Reported measurements

UCu2Si2 (I4/mmm, ThCr2Si2 type) by measurement -> Curie-Weiss temperature 103 K
TmSe0.45Te0.55 by measurement -> Curie-Weiss temperature -2 K
Rh1.6Ni0.4MnSn (Fm-3m, L2_1 Heusler) by measurement -> Curie-Weiss temperature 380 K
Li25C70 (powder, orthorhombic, nominal composition; Curie-Weiss fit with constant term; only 0.0311 spin per C70) by measurement -> Curie-Weiss temperature -0.95 K